formula	Debye temperature (measured) [K]
KCl (fitted to room-temperature data, calorimetric, 298 K)	227
Fe (α, unmilled iron, from second-order Doppler shift)	476